Experimental results

Task: give the experimental result for MgO (derived from single-crystal elastic compliances, along [110], 298 K).
Answer: Young's modulus 316 GPa

Task: give the experimental result for BeO (ceramic, 98% BeO).
Answer: Young's modulus 310 GPa

Task: give the experimental result for Sc (polycrystal, 298 K).
Answer: Young's modulus 78 GPa

Q: What Young's modulus has been measured for UO2 (ceramic, theoretically dense, 298 K)?
A: 230 GPa.